Experiment gives Na2Pd(CN)4(H2O)3 (ion 1, C4-N4, uncorrected for thermal motion, for C-N) a bond length of 1.1 Å.
Experiment gives SrUO4 (Pbcm, β, orthorhombic, shortest U-O bond, for U-O) a bond length of 1.9 Å.